Experimental results

formula & method & refractive index \\
\hline
K0.005Na0.195Ca0.8Al1.8Si2.2O8 (at 589 nm, plagioclase, heat-treated, after heat treatment, greatest principal value) & experiment & 1.5765 \\
Ni (film, at 617 nm) & experiment & 1.99 \\
MnF2 (at 589 nm, tetragonal, least principal value) & experiment & 1.475 \\
MgF2 (at 500 nm) & experiment & 1.3703 \\
Ta2O5 (amorphous, film, at 1064 nm, ion beam sputtered, Spector coater) & experiment & 2.08 \\
ZrO2 (film, evaporated optical coating) & experiment & 2.1 \\
Mn7Zn4(AsO4)2(SiO4)2(OH)8 (Cmce, at 589 nm, kolicite, greatest principal value) & experiment & 1.79 \\
CaSO4(H2O)2 (gypsum, mean visible light, rounded) & experiment & 1.52 \\
GaP (at 310 nm, 300 K) & experiment & 3.77 \\
Ag3AsS3 (at 1129 nm, proustite, in the basal plane) & experiment & 2.8067 \\
(PbMg0.3333Nb0.6667O3)0.62(PbTiO3)0.38 (at 633 nm, tetragonal, along c, 294 K) & experiment & 2.599 \\
MgO (ceramic, at 3000 nm, hot-pressed) & experiment & 1.69 \\
AsS (at 671 nm, realgar, lithium light, least principal value) & experiment & 2.46 \\
(NH4)3B15O20(OH)8(H2O)4 (C2/c, at 589 nm, ammonioborite, middle principal value) & experiment & 1.487 \\
CaMoO4 (I41/a, scheelite) & experiment & 1.97 \\
Al2SiO4F1.654(OH)0.346 (at 589 nm, topaz, greatest principal value) & experiment & 1.6229 \\